Laboratory data

formula & method & Vickers hardness [kgf/mm²] \\
\hline
TiN (HV1, typical mean value) & experiment & 2000 \\
Mg (polycrystal, selective laser melted) & experiment & 48.3 \\